According to lab measurements, Ti2AlC (polycrystal, 211 MAX phase, 10 N load, 25 um grains) has a Vickers hardness of 4.5 GPa.
In the laboratory, HfC (Fm-3m, B1 NaCl) shows a Vickers hardness of 26.1 GPa.
In the laboratory, WC (hexagonal, approximate, microhardness, 298 K) shows a Vickers hardness of 18 GPa.
In the laboratory, Ti0.2052Zr0.1936Nb0.1926N0.4086 (film, fcc, vacuum-arc nanocrystalline coating, 0.05 kgf load) shows a Vickers hardness of 44.57 GPa.
In the laboratory, Ge (300 K) shows a Vickers hardness of 7.5 GPa.
In the laboratory, (Ti0.8Mo0.2)2AlC (polycrystal) shows a Vickers hardness of 5.47 GPa.
In the laboratory, ZrO2 (polycrystal) shows a Vickers hardness of 13.2 GPa.
In the laboratory, Ti3SiC2 (MAX phase, approximate value) shows a Vickers hardness of 4 GPa.
In the laboratory, TiO2 (298 K) shows a Vickers hardness of 10 GPa.
According to lab measurements, AlP (F-43m, zincblende) has a Vickers hardness of 9.4 GPa.
In the laboratory, SiC (ceramic, 0.5 wt% B4C-2 wt% C additive, hot pressed 2200 C, mixed polytypes) shows a Vickers hardness of 25.6 GPa.
According to lab measurements, TiC (film, CVD coating on WC-6%Co, 50 g load, CH4 flow 28 cm3/min) has a Vickers hardness of 21.5 GPa.
According to lab measurements, Al2O3 (R-3c, ceramic, α, undoped, 94.1% dense, sintered 1410 °C for 2 min) has a Vickers hardness of 21 GPa.
According to lab measurements, GaN (average over 0.5-3 N loads, 298 K) has a Vickers hardness of 10.8 GPa.
In the laboratory, RbCl (Fm-3m, NaCl structure, 298 K) shows a Vickers hardness of 0.093 GPa.
According to lab measurements, Si3N4 (ceramic, β, hot-pressed, 293 K) has a Vickers hardness of 18 GPa.
According to lab measurements, Ca5(PO4)3(OH) (ceramic, hydroxyapatite, 98 N load, spark plasma sintered, 298 K) has a Vickers hardness of 5.9 GPa.
In the laboratory, MgAl2O4 (Fd-3m, spinel) shows a Vickers hardness of 15.4 GPa.
In the laboratory, Ta (1073 K) shows a Vickers hardness of 0.3629 GPa.
According to lab measurements, Al73.9Pd22.2Mn3.9 (ξ' approximant) has a Vickers hardness of 10 GPa.
According to lab measurements, Si ((111) face, 0.5 N load, 30 s dwell, 298 K) has a Vickers hardness of 12 GPa.
In the laboratory, MoN (298 K) shows a Vickers hardness of 13.7 GPa.
According to lab measurements, ZrC0.96 (Fm-3m, B1 (NaCl), prepared by arc melting, 300 K) has a Vickers hardness of 25.8 GPa.
According to lab measurements, B (R-3m, β (rhombohedral)) has a Vickers hardness of 45 GPa.
In the laboratory, ZrB2 (ceramic, 99.8% dense, 298 K) shows a Vickers hardness of 23 GPa.
In the laboratory, Zn0.3Cd0.7Te (25 g load) shows a Vickers hardness of 1 GPa.
In the laboratory, Pt0.95Ir0.05 (annealed) shows a Vickers hardness of 0.7 GPa.
According to lab measurements, Ga2O3 (C2/m, (101) face, β) has a Vickers hardness of 9.7 GPa.
In the laboratory, Nb4AlC3 (ceramic, spark plasma sintered, minor Al3Nb impurity) shows a Vickers hardness of 3.7 GPa.
In the laboratory, Ti50Cu25Ni22Sn3 (amorphous) shows a Vickers hardness of 6.4 GPa.